Experiments find that BaMg(CO3)2 (at 589 nm, norsethite, in the basal plane) has a refractive index of 1.7.

Experiments find that Be3Al2Si6O18 (P6/mcc, at 589 nm, beryl, along c) has a refractive index of 1.6.

Experiments find that KAlSi2O6 (at 589 nm, leucite, tetragonal, along c) has a refractive index of 1.5.

Experiments find that Mg2Si2O6 (Pbca, at 589 nm, enstatite (orthopyroxene), pure end-member, least principal value) has a refractive index of 1.6.

Experiments find that Bi12SiO20 (at 633 nm, cubic, point group 23) has a refractive index of 2.5.

Experiments find that NH4In(SO4)2(H2O)12 (at 656 nm, alum, 290 to 294 K) has a refractive index of 1.5.

Experiments find that AgCl (at 10600 nm) has a refractive index of 2.

Experiment gives K2Mg(SO4)2(H2O)4 (at 589 nm, leonite, middle principal value) a refractive index of 1.5.

Experiment gives CuAl4(SO4)(OH)12(H2O)3 (P21, at 589 nm, chalcoalumite, least principal value) a refractive index of 1.5.

Experiment gives MgTiO3 (R-3, at 589 nm, geikielite, in the basal plane) a refractive index of 2.3.

Experiments find that LiTaO3 (at 450 nm, in the basal plane) has a refractive index of 2.2.

Experiments find that NiO (at 589 nm, bunsenite) has a refractive index of 2.2.

Experiments find that NiSO4(H2O)6 (at 589 nm, α, in the basal plane, 297 K) has a refractive index of 1.5.

Experiments find that BiVO4 (at 671 nm, greatest principal value) has a refractive index of 2.5.

Experiments find that Na0.4Ca0.6Al1.6Si2.4O8 (at 589 nm, plagioclase (labradorite), middle principal value) has a refractive index of 1.6.

Experiment gives BN (long-wavelength electronic limit) a refractive index of 2.1.

Experiments find that HgS (at 671 nm, vermilion (hexagonal), artificial, along c) has a refractive index of 3.1.